Measured properties

formula	electronic permittivity (experimental)
Pb0.76Sn0.24Te (9.8e+17 carriers per cm³, p-type, 300 K)	45
KF (from n squared)	1.8